Values from experiment

Q: What ferroelectric Curie temperature has been measured for YCrO3 (powder, onset of diffuse ferro-paraelectric transition, from EPR anomalies)?
A: 430 K.

Q: What ferroelectric Curie temperature has been measured for BaTiO3 (cubic m3m to tetragonal 4mm transition, first order)?
A: 393 K.

Q: What ferroelectric Curie temperature has been measured for PbMn0.5Nb0.5O3 (perovskite)?
A: 293 K.

Q: What ferroelectric Curie temperature has been measured for Mn3B7O13I (boracite, cubic -43m to orthorhombic mm2 transition)?
A: 412 K.

Task: give the experimental result for Ni3B7O13Cl (boracite, cubic -43m1' to orthorhombic mm21').
Answer: ferroelectric Curie temperature 610 K

Q: What ferroelectric Curie temperature has been measured for Ba3CuNb2O9 (ceramic, tetragonal)?
A: 653 K.

Q: What ferroelectric Curie temperature has been measured for RbH2PO4 (KDP type)?
A: 147 K.

Q: What ferroelectric Curie temperature has been measured for Ba2.14Li0.72Nb5O15 (tungsten bronze)?
A: 883 K.

Q: What ferroelectric Curie temperature has been measured for BaTiO3 (approximate, free bulk crystal)?
A: 400 K.

Q: What ferroelectric Curie temperature has been measured for Ca9Y(PO4)7 (R3c, powder, whitlockite-type)?
A: 823 K.

Q: What ferroelectric Curie temperature has been measured for SbSI?
A: 292.2 K.

Task: give the experimental result for KNbO3 (perovskite).
Answer: ferroelectric Curie temperature 708 K

Task: give the experimental result for SbSCl0.2I0.8.
Answer: ferroelectric Curie temperature 340 K

Q: What ferroelectric Curie temperature has been measured for Bi1.8La0.2NiMnO6 (film, inferred from film measurements)?
A: 450 K.

Q: What ferroelectric Curie temperature has been measured for Ni3B7O13I (boracite, cubic -43m to m'm2', simultaneous magnetic ordering)?
A: 64 K.

Task: give the experimental result for PbFe0.6667W0.3333O3 (perovskite).
Answer: ferroelectric Curie temperature 190 K

Task: give the experimental result for PbTiO3.
Answer: ferroelectric Curie temperature 765 K

Task: give the experimental result for Fe3B7O13Br (boracite, cubic -43m to orthorhombic mm2 transition).
Answer: ferroelectric Curie temperature 495 K

Q: What ferroelectric Curie temperature has been measured for HCl (solid, chain-ordering transition with polarisation anomaly)?
A: 98 K.

Q: What ferroelectric Curie temperature has been measured for FeVO4 (P-1, polycrystal, spin-spiral induced ferroelectricity)?
A: 15 K.

Task: give the experimental result for Sr2KNb5O15 (tungsten bronze).
Answer: ferroelectric Curie temperature 437 K

Task: give the experimental result for PbTiO3 (ceramic, doped with 1 at% Lu or Yb).
Answer: ferroelectric Curie temperature 760 K

Q: What ferroelectric Curie temperature has been measured for BaTiO3 (ceramic, perovskite)?
A: 392 K.

Q: What ferroelectric Curie temperature has been measured for KTa0.94Nb0.06O3 (Nb content approximate (about 6%))?
A: 52 K.

Q: What ferroelectric Curie temperature has been measured for Ba2NaNb5O15 (tungsten bronze, P4/mbm to polar P4bm transition)?
A: 858 K.

Task: give the experimental result for CuFe0.98Al0.02O2 (delafossite, magnetically induced, at noncollinear magnetic transition, zero magnetic field).
Answer: ferroelectric Curie temperature 7 K

Q: What ferroelectric Curie temperature has been measured for Pb(Mg0.3333Ta0.6667)O3 (pseudocubic perovskite, relaxor)?
A: 175 K.

Q: What ferroelectric Curie temperature has been measured for LiNbO3?
A: 1430 K.

Q: What ferroelectric Curie temperature has been measured for Li2Ge7O15?
A: 279 K.

Q: What ferroelectric Curie temperature has been measured for KTiOAsO4 (along c)?
A: 1149 K.

Task: give the experimental result for Mg3B7O13Cl (boracite, cubic to orthorhombic Pca2_1 transition, improper ferroelectric).
Answer: ferroelectric Curie temperature 538 K

Q: What ferroelectric Curie temperature has been measured for K0.95Li0.05Ta0.56Nb0.44O3 (heating run, unpoled)?
A: 329 K.